Laboratory data

compound & method & heat capacity [J/(mol K)] \\
\hline
C (Fd-3m, diamond, CVD diamond, 293 K) & experiment & 6.03 \\
K2SO4 (298 K) & experiment & 130.01 \\
P (red, mean over temperature range, 288 to 371 K) & experiment & 22 \\
Be & experiment & 16.68 \\
Fe3O4 (magnetite, 293 K) & experiment & 148 \\
S (293 K) & experiment & 23.4 \\
EuCl3(H2O)6 (298.15 K) & experiment & 366.9 \\
Al (Fm-3m, α-Al, fcc, 298 K) & experiment & 24.392 \\
GaN (α, 300 K) & experiment & 35.2 \\
Al (approximate value, temperature nominal, 273 K) & experiment & 24 \\
BaO2 (298 K) & experiment & 70.7 \\
Au (at about 50 C, 323 K) & experiment & 24.7 \\
Y (hexagonal, 273 K) & experiment & 25.1 \\